By experiment, one obtains for B4Si (hexagonal) a density of 2.5 g/cm³.
Measurements on PbSO4 (orthorhombic, 298 K) yield a density of 6.3 g/cm³.
By experiment, one obtains for Co85.5P14.5 (amorphous, electrodeposited foil) a density of 7.9 g/cm³.
Measurements on Zn2P2O7 (C2/c, α, directly measured density) yield a density of 4.1 g/cm³.
Measurements on CaFeAs3O7(H2O)3 (lazarenkoite) yield a density of 3.5 g/cm³.
By experiment, one obtains for Ga2Sn2S5 (orthorhombic, calculated from X-ray cell) a density of 4.2 g/cm³.
Measurements on Ti0.706V0.294 (β) yield a density of 4.9 g/cm³.
By experiment, one obtains for K4GeSe4 (cubic, 203 K) a density of 3.2 g/cm³.